{"formula": "Fe (delta, bcc, approximate, undoped iron, 1723 K)", "source": "experimental", "mean surface energy [J/m²]": 2.1}
{"formula": "Fe (δ, 1723 K)", "source": "experimental", "mean surface energy [J/m²]": 2.22}
{"formula": "Fe (polycrystal, γ)", "source": "experimental", "mean surface energy [J/m²]": 2.1}
{"formula": "MgO (total surface energy, extrapolated to 0 K, 0 K)", "source": "experimental", "mean surface energy [J/m²]": 1.04}
{"formula": "SiO2 (amorphous, hydrated surface in air, 296 K)", "source": "experimental", "mean surface energy [J/m²]": 0.129}
{"formula": "Mo (Im-3m, bcc)", "source": "experimental", "mean surface energy [J/m²]": 2.2}
{"formula": "Fe2O3 (300 K)", "source": "experimental", "mean surface energy [J/m²]": 1.35}
{"formula": "AlOOH (boehmite, surface enthalpy)", "source": "experimental", "mean surface energy [J/m²]": 0.5}
{"formula": "Cu", "source": "experimental", "mean surface energy [J/m²]": 1.78}
{"formula": "MgO (approximate experimental value)", "source": "experimental", "mean surface energy [J/m²]": 1.2}
{"formula": "Cu (Fm-3m, fcc)", "source": "experimental", "mean surface energy [J/m²]": 1.7}
{"formula": "Au (Fm-3m, fcc)", "source": "experimental", "mean surface energy [J/m²]": 1.4}
{"formula": "W (generally measured at elevated temperature)", "source": "experimental", "mean surface energy [J/m²]": 2.9}
{"formula": "SiO2 (quartz, surface enthalpy)", "source": "experimental", "mean surface energy [J/m²]": 1}
{"formula": "Pt", "source": "experimental", "mean surface energy [J/m²]": 2.1}
{"formula": "Cu (in lead vapour, lead-adsorbed surface, not clean, 1173 K)", "source": "experimental", "mean surface energy [J/m²]": 0.81}